Reported measurements

formula & method & electron mobility [m²/(V s)] \\
\hline
Si (Fd-3m, diamond, drift, 300 K) & experiment & 0.13 \\
AgCl (photoexcited carriers, impurity-limited, sample dependent, Hall, 4.2 K) & experiment & 2 \\
AlSb (1e+14 carriers per cm³, Hall, 300 K) & experiment & 0.01 \\
InAs (F-43m, 1e+19 carriers per cm³, zincblende, 300 K) & experiment & 1.3 \\